Experimental results

TiCl2 (printed as relative density, 298 K) | experimental | density 3.13 g/cm³
VC0.78 (NaCl type) | experimental | density 5.607 g/cm³
SnO2 (P42/mnm, tetragonal) | experimental | density 7 g/cm³
B2S5 | experimental | density 1.85 g/cm³
SiH0.35 (amorphous, film, hydrogenated amorphous silicon, contains microvoids) | experimental | density 1.92 g/cm³
Ag6Hg0.82GeS5.82 (cubic) | experimental | density 5.993 g/cm³
NaAl(CO3)(OH)2 (Imma, dawsonite) | experimental | density 2.44 g/cm³
ThSiO4 (P21/c, huttonite, synthetic, X-ray density) | experimental | density 7.18 g/cm³
AlN (ceramic, hot-pressed) | experimental | density 3.26 g/cm³
Pd0.472Cu0.528 | experimental | density 10.5 g/cm³
Rb2Cu(SO4)2(H2O)6 | experimental | density 2.57 g/cm³
Zr (P63/mmc, hcp, 293 K) | experimental | density 6.489 g/cm³